Reported measurements

## BeO (298 K)
Measured results
formation enthalpy: -609.6 kJ/mol

## MnSi
Measured results
formation enthalpy: -58.62 kJ/mol

## SbBr3 (P212121, 298 K)
Measured results
formation enthalpy: -260 kJ/mol

## DyCl3(H2O)6 (298 K)
Measured results
formation enthalpy: -2861 kJ/mol

## SiS2 (298 K)
Measured results
formation enthalpy: -250.6 kJ/mol

## BaCO3 (II, witherite, 298 K)
Measured results
formation enthalpy: -1218.8 kJ/mol

## MoSi2
Measured results
formation enthalpy: -130 kJ/mol

## AgF2 (298 K)
Measured results
formation enthalpy: -364.9 kJ/mol

## UN (recommended weighted average, 298 K)
Measured results
formation enthalpy: -290 kJ/mol

## VB (298 K)
Measured results
formation enthalpy: -129.58 kJ/mol

## Mn2Sb (tetragonal, 298 K)
Measured results
formation enthalpy: -32.6 kJ/mol

## BaO (298 K)
Measured results
formation enthalpy: -554 kJ/mol

## NpO3(H2O)
Measured results
formation enthalpy: -1379 kJ/mol

## Cu2O (Pn-3m, cuprite, 298 K)
Measured results
formation enthalpy: -170.57 kJ/mol

## ReSi2
Measured results
formation enthalpy: -90.374 kJ/mol

## RbH (Fm-3m, rock-salt, 298 K)
Measured results
formation enthalpy: -52.3 kJ/mol

## LiF (Fm-3m, NaCl type)
Measured results
formation enthalpy: -620 kJ/mol

## GaAs (F-43m, zincblende)
Measured results
formation enthalpy: -74 kJ/mol

## La2O3 (298 K)
Measured results
formation enthalpy: -1920 kJ/mol

## CuO (C2/c, 298 K)
Measured results
formation enthalpy: -157.3 kJ/mol

## HfO2 (298 K)
Measured results
formation enthalpy: -1145 kJ/mol

## Na2CO3(H2O)10 (298 K)
Measured results
formation enthalpy: -4083.6 kJ/mol

## ZrBr3 (hexagonal)
Measured results
formation enthalpy: -632 kJ/mol

## SnSb4Te7 (298 K)
Measured results
formation enthalpy: -202.4 kJ/mol